Values from experiment

[experimental] LaGa0.68Sn0.31Sb2 (LaSn0.75Sb2 type, orthorhombic): unit cell = a = 4.378 Å, b = 23.017 Å, c = 4.422 Å
[experimental] Mg7Y (β' orthorhombic, precipitate in Mg alloy): unit cell = a = 6.5 Å, b = 22.7 Å, c = 5.2 Å
[experimental] CaMg2 (P63/mmc, hexagonal, phase in as-cast multiphase Mg-Ca-Mn-Zr-Y alloy): unit cell = a = 6.23 Å, c = 10.12 Å
[experimental] CuAlSe2 (298 K): unit cell = a = 5.61 Å
[experimental] Ca2SiO4 (larnite): unit cell = a = 5.48 Å, b = 6.76 Å, c = 9.28 Å
[experimental] Ca4Al2CO9(H2O)11 (AFm, triclinic): unit cell = a = 5.781 Å, b = 5.744 Å, c = 7.855 Å
[experimental] InSb (300 K): unit cell = a = 6.478 Å
[experimental] Pd2MnIn (B2/L2_1, quenched, partly disordered): unit cell = a = 6.373 Å